Reported measurements

Si (unstrained, E0' transition at zone centre, 298 K) | experimental | smallest direct gap 3.35 eV
Si (at the Γ point) | experimental | smallest direct gap 3.4 eV